Measured properties

According to lab measurements, K0.5Na0.5NbO3 (ceramic, tetragonal to cubic transition, from permittivity) has a ferroelectric Curie temperature of 411 °C.
According to lab measurements, Sr2Nb2O7 has a ferroelectric Curie temperature of 1350 °C.
According to lab measurements, KNbO3 (orthorhombic perovskite) has a ferroelectric Curie temperature of 435 °C.
According to lab measurements, Na0.5Bi4.5Ti4O15 (0.5 wt% CeO2 added) has a ferroelectric Curie temperature of 655 °C.
In the laboratory, Bi0.5Na0.5TiO3 (perovskite, to tetragonal paraelectric; depolarisation at 200 C) shows a ferroelectric Curie temperature of 320 °C.
In the laboratory, Pb0.905La0.095Zr0.65Ti0.35O3 (ceramic) shows a ferroelectric Curie temperature of 75 °C.
In the laboratory, Pb(Mg0.33Nb0.67)O3 (from permittivity maximum at 1 kHz) shows a ferroelectric Curie temperature of -15 °C.
In the laboratory, (Na2O)7.3(BaO)41.6(Nb2O5)51.1 (peak temperature on heating) shows a ferroelectric Curie temperature of 562 °C.
According to lab measurements, PbBi2Nb2O9 (Bi4Ti3O12-related layered perovskite) has a ferroelectric Curie temperature of 550 °C.
In the laboratory, BaTiO3 (ceramic, n-type semiconducting PTC ceramic) shows a ferroelectric Curie temperature of 120 °C.
In the laboratory, (KNbO3)0.32(LiNbO3)0.16(BaNb2O6)0.52 (tetragonal tungsten bronze) shows a ferroelectric Curie temperature of 480 °C.
In the laboratory, Ba0.85Ca0.15Ti0.95Zr0.05O3 (ceramic, [111]-textured ceramic) shows a ferroelectric Curie temperature of 109 °C.
According to lab measurements, K0.5Bi0.5TiO3 (ceramic, relaxor, permittivity maximum at 100 kHz) has a ferroelectric Curie temperature of 374 °C.
In the laboratory, Na0.5Bi4.5Ti4O15 (ceramic, 0.1 Mn-doped, ordinarily fired) shows a ferroelectric Curie temperature of 658 °C.
According to lab measurements, Pb(Fe0.67W0.33)O3 (perovskite) has a ferroelectric Curie temperature of -75 °C.
According to lab measurements, KTa0.67Nb0.33O3 (under 2.5 kV/cm bias) has a ferroelectric Curie temperature of 4 °C.